## Er (hcp, heat of sublimation at 25 C, 298 K)
Experimental results
cohesive energy: 76.086 kcal/mol

## C (diamond, heat of sublimation)
Experimental results
cohesive energy: 171.7 kcal/mol

## Dy
Experimental results
cohesive energy: 69.4 kcal/mol

## Pd (sublimation enthalpy at 298 K, 298 K)
Experimental results
cohesive energy: 91 kcal/mol

## W (heat of sublimation)
Experimental results
cohesive energy: 203 kcal/mol

## K (sublimation enthalpy at 298 K, 298 K)
Experimental results
cohesive energy: 21.65 kcal/mol

## Re (300 K)
Experimental results
cohesive energy: 186 kcal/mol

## Pu (heat of sublimation)
Experimental results
cohesive energy: 80 kcal/mol

## Cd (P63/mmc, hcp, heat of atomization at 25 C, 298 K)
Experimental results
cohesive energy: 26.75 kcal/mol

## Rb (Im-3m, bcc, enthalpy of atomization, 298 K)
Experimental results
cohesive energy: 19.5 kcal/mol

## As (enthalpy of atomization at 298 K, 298 K)
Experimental results
cohesive energy: 72.3 kcal/mol

## CaBr2 (298 K)
Experimental results
cohesive energy: 263.8 kcal/mol

## Mg (atomization energy, approximate)
Experimental results
cohesive energy: 35.5 kcal/mol

## Tl (tabulated as atomization energy of the element)
Experimental results
cohesive energy: 43.6 kcal/mol

## Nd (P63/mmc, dhcp, heat of sublimation at 25 C, 298 K)
Experimental results
cohesive energy: 78.507 kcal/mol

## Mn (heat of sublimation to free atoms, 298 K)
Experimental results
cohesive energy: 68.1 kcal/mol